Measured properties

Experiment gives Y2Br3 (Gd2Cl3 type, possibly impurity stabilised) a unit cell of a = 16.46 Å, b = 3.9 Å, c = 10.7 Å. Experiment gives EuAl3(BO3)4 (monoclinic C2) a unit cell of a = 7.23 Å, b = 9.32 Å, c = 16.21 Å. Experiment gives Cu (face-centered cubic, printed as angstrom, possibly old kX scale, 293 K) a unit cell of a = 3.61 Å. Experiment gives Pb2(SO4)(SeO4) (olsacherite) a unit cell of a = 8.42 Å, b = 10.96 Å, c = 7 Å. Experiments find that HgIn2Te4 (I-42m, defect stannite) has a unit cell of a = 6.19 Å, c = 12.37 Å. Experiment gives Te6Cl2O11 a unit cell of a = 6.84 Å, b = 11.74 Å, c = 15.17 Å. Experiments find that LaMg3 (cubic) has a unit cell of a = 7.48 Å. Experiment gives Tl2Ba2Ca3Cu4O12 (I4/mmm) a unit cell of a = 3.86 Å, c = 42.05 Å.